Laboratory data

Researchers measured GaAs (n-type, Au deposited at 300 K, with Au, 298 K) and found that its Schottky barrier for electrons is 0.71 eV. When SiC (P63mc, 4H, n-type, with Ti, 300 K) is measured, the Schottky barrier for electrons is 1.17 eV. Researchers measured Si ((001) face, n-type, laterally homogeneous, image-force lowering not corrected, with Au) and found that its Schottky barrier for electrons is 0.83 eV. Researchers measured GaP (n-type; average where reported values spread, with Cu, 300 K) and found that its Schottky barrier for electrons is 1.2 eV.